Experimental results

NH3(H2O)2 (solid, incongruent) was studied experimentally, and its melting point equals -98 °C.

As measured, Na2HPO4(H2O)12 is found to have a melting point of 35 °C.

LiF was studied experimentally, and its melting point equals 845 °C.

As measured, LuI3 (hexagonal) is found to have a melting point of 1050 °C.

As measured, Ta2Si (tetragonal) is found to have a melting point of 2460 °C.

As measured, Co2Si (high-temperature phase) is found to have a melting point of 1334 °C.

Pt3Ge (incongruent, peritectic) was studied experimentally, and its melting point equals 915 °C.

As measured, As (gray (alpha), under pressure of 3.6 MPa, sublimes at ambient) is found to have a melting point of 817 °C.

Ho2O3 was studied experimentally, and its melting point equals 2330 °C.

H2SO4(H2O)2 was studied experimentally, and its melting point equals -39.5 °C.

As measured, CdI2 (hexagonal) is found to have a melting point of 385 °C.

As measured, CoI2 (in vacuum) is found to have a melting point of 515 °C.

As measured, Br2 (solid, melting or triple point, at own vapour pressure) is found to have a melting point of -7.31 °C.

As measured, Al2O3 (R-3c, ruby, lightly Cr-doped) is found to have a melting point of 2050 °C.

As measured, EuCl3(H2O)6 is found to have a melting point of 152 °C.

Al4SiC4 was studied experimentally, and its melting point equals 2037 °C.

As measured, NbC (fcc) is found to have a melting point of 3615 °C.

As measured, VS (approximate) is found to have a melting point of 1899 °C.

As measured, HgS (β (black)) is found to have a melting point of 820 °C.

As measured, Se (gray) is found to have a melting point of 220.2 °C.

NaOH was studied experimentally, and its melting point equals 310 °C.

As measured, Mo0.945W0.055 is found to have a melting point of 2620 °C.

Pu (ε) was studied experimentally, and its melting point equals 639.5 °C.

In (triple point, IPTS-68 scale) was studied experimentally, and its melting point equals 156.63 °C.

As measured, Nb2O5 is found to have a melting point of 1490 °C.

Na2SiO3 (congruent) was studied experimentally, and its melting point equals 1088 °C.

Ta2O5 (trigonal (rhombohedral) columbite type) was studied experimentally, and its melting point equals 1882 °C.

As measured, NbO is found to have a melting point of 1930 °C.

Co3B (incongruent (peritectic)) was studied experimentally, and its melting point equals 1110 °C.

As measured, (NPBr2)5 is found to have a melting point of 104.5 °C.

As measured, RbGaP2O7 (congruent) is found to have a melting point of 760 °C.

TaBr5 was studied experimentally, and its melting point equals 263 °C.